Laboratory data

## LiMgP (filled zincblende)
Measured results
unit cell: a = 6.023 Å

## Ag2S (β, bcc sulfur sublattice, high-temperature phase, above 453 K)
Measured results
unit cell: a = 4.88 Å

## Ta3N5 (tetragonal)
Measured results
unit cell: a = 10.252 Å, c = 3.896 Å

## (PbS)1.14NbS2 (orthorhombic misfit layer, PbS sublattice)
Measured results
unit cell: a = 5.834 Å, b = 5.801 Å, c = 11.902 Å

## Ti5Si3 (D88)
Measured results
unit cell: a = 7.444 Å, c = 5.143 Å

## Pu (γ, orthorhombic, 508 K)
Measured results
unit cell: a = 3.159 Å, b = 5.768 Å, c = 10.162 Å

## Fe3(PO4)2(H2O)4 (ludlamite)
Measured results
unit cell: a = 10.5 Å, b = 4.64 Å

## UO3 (hexagonal)
Measured results
unit cell: a = 3.971 Å, c = 4.168 Å

## Se (hexagonal, 298 K)
Measured results
unit cell: a = 4.37 Å, c = 4.95 Å

## Na10K5(NaCr8B4P12O60H8)(H2O)10 (orthorhombic)
Measured results
unit cell: a = 10.463 Å, b = 15.049 Å, c = 18.721 Å

## BaSO4 (barytes)
Measured results
unit cell: a = 8.87 Å, b = 5.45 Å, c = 7.15 Å

## CaZrTi2O7 (zirconolite-2M)
Measured results
unit cell: a = 12.445 Å, b = 7.288 Å, c = 11.487 Å

## SiC (α hexagonal)
Measured results
unit cell: a = 3.08 Å

## Ta2N (hexagonal)
Measured results
unit cell: c = 4.93 Å

## SiO2 (P6322, tridymite, hexagonal P6322, high-temperature form, exists 350-465 C)
Measured results
unit cell: a = 5.05 Å, c = 8.25 Å

## UO2(NO3)2(H2O)6
Measured results
unit cell: a = 13.197 Å, b = 8.035 Å, c = 11.467 Å

## YbFI (P4/nmm, PbFCl type)
Measured results
unit cell: a = 4.05 Å, c = 8.998 Å

## RaS (Fm-3m)
Measured results
unit cell: a = 6.575 Å

## Gd(OH)3 (P63/m, hexagonal)
Measured results
unit cell: a = 6.329 Å, c = 3.631 Å

## Ca3Al1.69Fe0.31(OH)12 (Ia-3d, hydrogarnet)
Measured results
unit cell: a = 12.603 Å

## Pb2Cu2(SO4)(SeO3)(OH)4 (munakataite)
Measured results
unit cell: a = 9.766 Å

## Pr1.87Ce0.13CuO4 (I4/mmm, T')
Measured results
unit cell: a = 3.953 Å

## K0.67CoO2 (powder, hexagonal, AABB oxygen packing)
Measured results
unit cell: a = 2.837 Å, c = 12.26 Å

## Y2O2Bi (I4/mmm, polycrystal, ThCr2Si2 type, nominal O content x = 1.5, excess interstitial O)
Measured results
unit cell: a = 3.872 Å, c = 13.261 Å